Laboratory data

formula	standard entropy (experimental) [cal/(mol K)]
ZnBr2(H2O)2 (298 K)	56.2